According to lab measurements, LaS ((100) face, 50 g load, cleavage plane) has a microindentation hardness of 150 kgf/mm².
In the laboratory, W2B (I4/mcm, tetragonal C16 CuAl2-type, 100 g load) shows a microindentation hardness of 2350 kgf/mm².
In the laboratory, TmB2C2 shows a microindentation hardness of 1550 kgf/mm².
According to lab measurements, LaB6 (load 30 g) has a microindentation hardness of 2770 kgf/mm².
In the laboratory, MnO (inclusion in steel) shows a microindentation hardness of 400 kgf/mm².
According to lab measurements, CrSi2 (hexagonal, approximate) has a microindentation hardness of 1000 kgf/mm².
According to lab measurements, NiSi2 (load 50 g) has a microindentation hardness of 1020 kgf/mm².
In the laboratory, MoB2 (100 g load) shows a microindentation hardness of 1380 kgf/mm².
In the laboratory, ThC (cubic) shows a microindentation hardness of 1000 kgf/mm².
In the laboratory, TaC (50 gf load) shows a microindentation hardness of 1800 kgf/mm².
In the laboratory, Cr3C2 shows a microindentation hardness of 1350 kgf/mm².
In the laboratory, HfSi2 (orthorhombic) shows a microindentation hardness of 930 kgf/mm².
In the laboratory, TiC0.96 (polycrystal, approximate value, hot pressed, 6% porosity) shows a microindentation hardness of 3000 kgf/mm².
According to lab measurements, UB2 has a microindentation hardness of 1510 kgf/mm².
In the laboratory, ZnB22 (R-3m, 30 g load) shows a microindentation hardness of 3510 kgf/mm².
In the laboratory, V shows a microindentation hardness of 65 kgf/mm².